Researchers measured La2O3 and found that its melting point is 2305 °C.
Researchers measured CaSc2O4 and found that its melting point is 2110 °C.
Researchers measured Al3Zr (I4/mmm, DO23) and found that its melting point is 1582 °C.
Researchers measured Cu2GeS3 (tetragonal) and found that its melting point is 955 °C.
When Mg(BH4)2(NH3BH3)2 (P212121, orthorhombic) is measured, the melting point is 48 °C.
Researchers measured KCNO and found that its melting point is 310 °C.
When SnAs2TeS3 (incongruent) is measured, the melting point is 335 °C.
Researchers measured Te2F10O2 and found that its melting point is -39 °C.
When CaCl2(H2O)6 is measured, the melting point is 29.6 °C.
When Ni (Fm-3m, polycrystal, fcc, 99.97% min purity) is measured, the melting point is 1454 °C.
Researchers measured Pt0.7303Ni0.2697 and found that its melting point is 1710 °C.
Researchers measured N2H5Cl (solid) and found that its melting point is 89 °C.